Values from experiment

| compound | standard entropy [J/(mol K)], experimental |
|---|---|
| PbSe (selected from third-law and electrochemical cell data, 298.15 K) | 105 |
| MoF5 (monoclinic, 298 K) | 178.7 |
| AlOOH (diaspore, 298.15 K) | 35 |
| Tl2CrO4 (orthorhombic, 298 K) | 247 |
| Mn(OH)2 (precipitate, 298 K) | 99.2 |
| Cr23C6 (298.15 K) | 610 |
| RbBr (298.2 K) | 108.3 |
| CaV2O6 (298 K) | 179.2 |
| Yb (α, cubic) | 60 |
| NaCN | 118.4 |
| MgO (Fm-3m, periclase, 298.15 K) | 26.92 |
| LiF (cubic, 298 K) | 35.6 |
| CaZrTi2O7 (zirconolite, 298.15 K) | 193.3 |
| Sb (metal, 298 K) | 45.69 |
| BeF2 (quartz, 298 K) | 53.35 |
| Ta2C (P-3m1, hexagonal, 298 K) | 83.7 |
| Au2O3 (298 K) | 125 |
| MgO (298 K) | 27 |
| Cs (298.15 K) | 82.84 |
| CaSO4 (anhydrite, 298.15 K) | 107 |
| In (298.15 K) | 57.82 |
| RbClO3 (298 K) | 151.9 |
| ReO2 (298 K) | 47.8 |
| ZrI4 (298 K) | 260 |